Reported measurements

Researchers measured NaNO2 (300 K) and found that its density is 2.1 g/cm³.